Reported measurements

Co0.4989Al0.4989 (Pm-3m, polycrystal, B2) | lab-measured | density 6000 kg/m³
Eu (bcc) | lab-measured | density 5200 kg/m³
Co (600 K) | lab-measured | density 8744 kg/m³
BN (β, cubic) | lab-measured | density 3480 kg/m³